Values from experiment

formula	unit cell (experimental)
KB6	a = 4.232 Å
LiAlB2O5 (powder)	a = 9.902 Å, c = 9.348 Å
Bi2W0.9Ta0.1O5.95 (powder)	a = 5.439 Å, b = 16.455 Å, c = 5.461 Å
NaAlSi2O6(H2O) (analcite, cubic)	a = 13.7 Å
ScVO3 (Ia-3)	a = 9.602 Å
Pb3In6.67S13 (monoclinic)	c = 3.869 Å
NH4CuCl3	a = 4.003 Å, b = 14.187 Å, c = 8.978 Å
FePO4 (heterosite, axes with b longest, not standard Pnma setting)	a = 5.792 Å, b = 9.821 Å, c = 4.788 Å
SbTaO4 (stibiotantalite)	a = 4.911 Å, b = 11.81 Å, c = 5.535 Å
P (Hittorf (violet), monoclinic)	a = 9.19 Å, b = 9.13 Å
Pa (body-centred tetragonal, 293 K)	a = 3.925 Å, c = 3.238 Å
As2O3 (powder)	a = 11.074 Å
LiAlGe (F-43m, MgAgAs type)	a = 5.977 Å
TiB2 (hexagonal)	c = 3.23 Å
Ag2Te (silver telluride II, cubic)	a = 6.585 Å
C (P63/mmc, graphite)	a = 2.46 Å, c = 6.71 Å